- Ce3Fe25Cr4 (Fe site type 4, for Fe, 4.2 K): hyperfine field (measured) 16.8 T
- CdCr2Se4 (111mCd probe, A-site, ferromagnetic state, for Cd): hyperfine field (measured) 11.3 T
- Fe0.6Ni0.4 (powder, fcc, average field, disordered alloy, mechanically alloyed, 12 nm crystallites, for Fe, 298 K): hyperfine field (measured) 31 T
- Fe (dilute I impurity implanted in Fe, high-field substitutional site, for I): hyperfine field (measured) 113 T
- Fe2O3 (maghemite (γ), for Fe, 297 K): hyperfine field (measured) 49.9 T
- FePt (polycrystal, L1_0, phase in multiphase ribbon annealed at 500 C, for Fe, 298 K): hyperfine field (measured) 27.6 T
- Au2Mn (body-centred tetragonal, for Au, 4.2 K): hyperfine field (measured) 157 T
- PrCo3FeB (2c site, for Fe, 298 K): hyperfine field (measured) 14.45 T
- Gd2S3 (for Gd): hyperfine field (measured) 28 T
- Au4Mn (for Au, 4.2 K): hyperfine field (measured) 84.7 T
- Fe3O4 (Fd-3m, magnetite, Fe2.5+ (octahedral) sextet, accessory magnetite in natural chrysotile, for Fe, 298 K): hyperfine field (measured) 46 T
- Ca2Fe2O5 (tetrahedral A site, for Fe): hyperfine field (measured) 50.5 T
- Fe2O3 (R-3c, hematite, natural sample, below Morin transition, for Fe, 110 K): hyperfine field (measured) 53.6 T
- FeO(OH) (Pnma, goethite, approximate value, for Fe, 4.2 K): hyperfine field (measured) 50 T
- FeF2 (antiferromagnetic state, for Fe, 0 K): hyperfine field (measured) 34 T
- Gd(Fe0.83Al0.17)12 (I4/mmm, ThMn12 type, subspectrum II, tentatively 8f site, annealed, for Fe, 298 K): hyperfine field (measured) 18.8 T
- GdAg (Pm-3m, polycrystal, CsCl type, dilute Ce-140 impurity probe at Gd site, for Ce, 10 K): hyperfine field (measured) 73 T
- FeSO4 (powder, α, for Fe, 4.2 K): hyperfine field (measured) 21.2 T
- GdMn6Al6 (I4/mmm, ThMn12 type, for Gd): hyperfine field (measured) 20.1 T
- Fe2O3 (powder, hematite, formed by heating ferrihydrite to 673 K, for Fe): hyperfine field (measured) 50.9 T
- LaFe12B6 (mean over Fe sites, for Fe, 4.2 K): hyperfine field (measured) 5.6 T
- Cs2Np(NO3)6 (for Np, 4.2 K): hyperfine field (measured) 107 T
- Y2Co14B (16k1 site, for Co, 4.2 K): hyperfine field (measured) 16.04 T
- Fe3(PO4)2(H2O)8 (vivianite, Fe(II) site with smaller quadrupole splitting, for Fe, 5 K): hyperfine field (measured) 26.8 T